- LiIO3 (point group 6, piezoelectrically stiffened, thickness-shear mode, in the basal plane): transverse speed of sound (lab-measured) 2520 m/s
- (BiS)1.2(TiS2)2 (polycrystal, textured, faster mode, governed by intralayer bonding, in the basal plane): transverse speed of sound (lab-measured) 1690 m/s